Experimental results

compound, source, optical gap [eV]
"ZnO (film, Al-doped (about 2.8% Al), sputtered, substrate at room temperature)", experimental, 3.13